Values from experiment

Experiment gives NiAl a density of 5.86 g/cm³.
Experiment gives CaSiO3 (α, pseudowollastonite) a density of 2.905 g/cm³.
Experiment gives ZrSiO4 (zircon, specific gravity) a density of 4.7 g/cm³.
Experiments find that Tl4PbTe3 (tetragonal, experimental density) has a density of 9.07 g/cm³.
Experiment gives W2C (P-3m1, Mo2C type) a density of 17.34 g/cm³.
Experiment gives PuO2 (cubic, theoretical density) a density of 11.46 g/cm³.
Experiment gives Na3MgBr(CO3)2 (northupite type, synthetic) a density of 2.67 g/cm³.
Experiments find that Al2O3 (whisker) has a density of 3.96 g/cm³.
Experiments find that Sr(NO3)2(H2O)4 (monoclinic) has a density of 2.2 g/cm³.
Experiment gives Gd2O2S (Tb-doped phosphor) a density of 7.34 g/cm³.
Experiment gives (NH4)2SiF6 (β) a density of 2.15 g/cm³.
Experiments find that K (Im-3m, bcc, 100 K) has a density of 0.894 g/cm³.
Experiments find that Bi2Te3 (hexagonal) has a density of 7.86 g/cm³.
Experiments find that Fe3(SO4)4(H2O)14 (P-1, roemerite, directly measured density) has a density of 2.18 g/cm³.
Experiments find that Zn (hexagonal, 670 K) has a density of 6.878 g/cm³.
Experiment gives LiNO3 (trigonal, 298 K) a density of 2.38 g/cm³.
Experiments find that K4Ge4Se10 (monoclinic, second modification, X-ray density, 100 K) has a density of 3.669 g/cm³.
Experiment gives GaAs (300 K) a density of 5.3165 g/cm³.
Experiment gives K2Hg3Ge2S8 (orthorhombic, calculated from X-ray cell) a density of 4.674 g/cm³.
Experiment gives TiO2 (I41/amd, anatase, specific gravity) a density of 3.9 g/cm³.
Experiment gives PbTe (altaite, 298 K) a density of 8.15 g/cm³.
Experiment gives LiF a density of 2.632 g/cm³.
Experiments find that CoU2F12(H2O)4 (triclinic) has a density of 4.52 g/cm³.
Experiment gives CoFe2O4 (Fd-3m, ceramic, cubic spinel, 298 K) a density of 5.236 g/cm³.